Experimental results

compound	electron mass (measured) [m_e]
Hg0.776Cd0.224Te (conduction-band edge, 77 K)	0.008
PtSb2 (Pa-3, pyrite, density-of-states mass, single ellipsoid, low temperature)	0.5